Experimental results

| composition | Curie temperature [K], experimental |
|---|---|
| NdOs4As12 (Im-3, filled skutterudite) | 1.1 |
| Cu0.4Zn0.6Fe2O4 | 288 |